Experimental results

Task: give the experimental result for Zn(NO3)2(H2O)2 (298.15 K).
Answer: formation enthalpy -265.36 kcal/mol

Task: give the experimental result for CoSe (precipitated).
Answer: formation enthalpy -13.9 kcal/mol

Task: give the experimental result for CdSb (298 K).
Answer: formation enthalpy -3.19 kcal/mol

Task: give the experimental result for Zn3N2 (powder).
Answer: formation enthalpy -5 kcal/mol

Q: What formation enthalpy has been measured for CoI2 (CdI2 type, 298 K)?
A: -21.2 kcal/mol.

Q: What formation enthalpy has been measured for Na2SiO3 (crystalline, from the elements, 298 K)?
A: -372.06 kcal/mol.

Q: What formation enthalpy has been measured for SiO2 (cristobalite, 298 K)?
A: -216.5 kcal/mol.

Q: What formation enthalpy has been measured for FeO (wustite, 298 K)?
A: -63.7 kcal/mol.

Q: What formation enthalpy has been measured for Co (β, fcc, relative to hexagonal α-Co, 298 K)?
A: 0.11 kcal/mol.

Task: give the experimental result for Cr7H2.
Answer: formation enthalpy -3.8 kcal/mol

Q: What formation enthalpy has been measured for TiB2 (recommended from two calorimetric studies, 298 K)?
A: -76.6 kcal/mol.

Q: What formation enthalpy has been measured for As (yellow, 298 K)?
A: 3.53 kcal/mol.

Task: give the experimental result for AsI3.
Answer: formation enthalpy -13.5 kcal/mol

Task: give the experimental result for Ca(H2PO4)2.
Answer: formation enthalpy -744 kcal/mol

Q: What formation enthalpy has been measured for SiO2 (quartz, 298 K)?
A: -215.8 kcal/mol.

Q: What formation enthalpy has been measured for TiCl3 (298 K)?
A: -172.2 kcal/mol.

Q: What formation enthalpy has been measured for ScN (298 K)?
A: -68 kcal/mol.

Q: What formation enthalpy has been measured for CrI2 (298 K)?
A: -37.5 kcal/mol.

Q: What formation enthalpy has been measured for RbCl?
A: -105.94 kcal/mol.

Task: give the experimental result for Al2(SO4)3(H2O)6 (298 K).
Answer: formation enthalpy -1268.1 kcal/mol

Q: What formation enthalpy has been measured for NbC?
A: -33.3 kcal/mol.

Task: give the experimental result for Fe2O3 (hematite, 298 K).
Answer: formation enthalpy -196.8 kcal/mol

Q: What formation enthalpy has been measured for H2S(H2O)6 (298 K)?
A: -431.2 kcal/mol.

Task: give the experimental result for Te (amorphous, 298 K).
Answer: formation enthalpy 2.7 kcal/mol